Measured properties

formula	isomer shift (measured) [mm/s]
SnO2 (film, relative to CaSnO3 at room temperature, for Sn, 77 K)	0.04
K2PtBr4 (relative to platinum metal, for Pt, 4.2 K)	0.85
Fe2Nb (P63/mmc, C14, relative to alpha-Fe, for Fe, 4.2 K)	-0.13
ZnFeF5(H2O)2 (Fe3+ site, relative to metallic iron at RT, for Fe, 76 K)	0.529
FeWO4 (P2/c, wolframite, relative to Rh matrix, for Fe, 77 K)	1.12
Gd(Fe0.83Al0.17)12 (I4/mmm, ThMn12 type, relative to alpha-Fe; subspectrum II, tentatively 8f site, annealed, for Fe, 298 K)	-0.07
GeSe2 (amorphous, site B (I bonded to Se), dilute 129I probe from Te parent, relative to Na129I, for I)	1.28
Sn(NCS)2 (against alpha-Sn, for Sn, 80 K)	1.42
CrTe (against Cu-matrix source, for Te, 85 K)	-0.59
PbFe0.5Ta0.5O3 (perovskite, relative to metallic iron, for Fe, 298 K)	0.4
Ca4Al2Fe2O10 (powder, brownmillerite, relative to Fe foil; octahedral Fe3+, paramagnetic doublet, for Fe, 298 K)	0.369
Na6Sn2S3Se4 (relative to BaSnO3 source at room temperature, for Sn, 77 K)	1.43
TeCl2 (against 125I in Cu source, for Te, 77 K)	0.48
Eu2O3 (153Eu 103 keV line, absorber relative to source of Eu in Sm metal, for Eu)	-7.8
SrFe9Cr3O19 (4f2 site, relative to Rh, paramagnetic, for Fe, 800 K)	-0.14
Yb2S3 (relative to YbF2, 84 keV transition, for Yb)	0.362